Experimental results

[lab-measured] TiC (film, (220) texture, coating): Knoop hardness = 3000 kgf/mm²
[lab-measured] SiC (black crystal, 100 g load): Knoop hardness = 2840 kgf/mm²
[lab-measured] Mo2C (ceramic, 100 g load, hot pressed, 95.55% dense, 298 K): Knoop hardness = 1540 kgf/mm²
[lab-measured] WC (typical value): Knoop hardness = 1800 kgf/mm²
[lab-measured] Al2O3 (corundum, natural, impure): Knoop hardness = 2000 kgf/mm²
[lab-measured] Ti ((0001) face, α, 100 g load, crystal B): Knoop hardness = 90 kgf/mm²
[lab-measured] UN (1373 K): Knoop hardness = 120 kgf/mm²
[lab-measured] TaC (Fm-3m, NaCl type, load 0.05 kgf): Knoop hardness = 1550 kgf/mm²
[lab-measured] Ni (100 g load, mechanically polished): Knoop hardness = 116 kgf/mm²
[lab-measured] GaSb (F-43m, zinc-blende): Knoop hardness = 450 kgf/mm²
[lab-measured] KCl (Fm-3m, (100) face, NaCl structure, along [110]): Knoop hardness = 7.7 kgf/mm²
[lab-measured] B4C (100 g load, mean of 2580-3940): Knoop hardness = 3060 kgf/mm²
[lab-measured] Al2O3 (100 g load, approximate): Knoop hardness = 2100 kgf/mm²
[lab-measured] HfC: Knoop hardness = 2300 kgf/mm²
[lab-measured] Y3Al5O12 (Ia-3d, garnet, Nd-doped): Knoop hardness = 1350 kgf/mm²
[lab-measured] CdTe: Knoop hardness = 44 kgf/mm²
[lab-measured] TiN (cubic, 100 g load): Knoop hardness = 1770 kgf/mm²
[lab-measured] Al0.5Ga0.5Sb (polycrystal): Knoop hardness = 335 kgf/mm²
[lab-measured] UN (unirradiated, fused and annealed, 140 g load, 298 K): Knoop hardness = 677 kgf/mm²
[lab-measured] Mo2B5: Knoop hardness = 2350 kgf/mm²
[lab-measured] TiB2 (100 g load (K100)): Knoop hardness = 2710 kgf/mm²
[lab-measured] VC: Knoop hardness = 2660 kgf/mm²
[lab-measured] Y2O3 (ceramic, cubic, 25 g load, within grains, density 4.83 g/cm3): Knoop hardness = 495 kgf/mm²
[lab-measured] Al2O3 (sapphire): Knoop hardness = 2000 kgf/mm²